Laboratory data

When CrCl3 (bulk, approximate) is measured, the Néel temperature is 14 K.
When KMn0.488Co0.512F3 is measured, the Néel temperature is 108 K.
When EuSe (Fm-3m, NaCl type, ferromagnetic below 2.8 K) is measured, the Néel temperature is 4.6 K.
Researchers measured Cr (bcc, incommensurate spin density wave) and found that its Néel temperature is 311 K.
When Mn (γ (fcc), approximate) is measured, the Néel temperature is 480 K.
Researchers measured BaTbO3 (polycrystal, perovskite) and found that its Néel temperature is 37 K.
When GeCo2O4 (spinel) is measured, the Néel temperature is 20 K.
Researchers measured HoBa2Cu3O6.77 (powder, Ho ordering, nuclear induced) and found that its Néel temperature is 0.1 K.